Measured properties

[measured] SiC (ceramic, typical matrix material value): thermal conductivity = 50 W/(m K)
[measured] CdSnAs2 (I-42d, chalcopyrite, 300 K): thermal conductivity = 4 W/(m K)
[measured] PuO2 (Fm-3m, CaF2 type, 298 K): thermal conductivity = 6.3 W/(m K)
[measured] MgO (ceramic, bulk density 3.21 g/cm3, 422 K): thermal conductivity = 28 W/(m K)
[measured] AlN (packaging material): thermal conductivity = 170 W/(m K)
[measured] BiSbTe3 (lattice part, p-type, in the basal plane, 298 K): thermal conductivity = 0.6 W/(m K)
[measured] GaAs (100 K): thermal conductivity = 200 W/(m K)
[measured] Pt0.899Ir0.101 (approximate, composition from weight percent, 273 K): thermal conductivity = 31 W/(m K)
[measured] CaSO4(H2O)2 (gypsum, approximate value for rock-forming mineral): thermal conductivity = 1.3 W/(m K)
[measured] Fe (373 K): thermal conductivity = 68 W/(m K)
[measured] K (polycrystal, 273 to 373 K): thermal conductivity = 92 W/(m K)
[measured] NaBr (Fm-3m, rocksalt, 150 K): thermal conductivity = 5.6 W/(m K)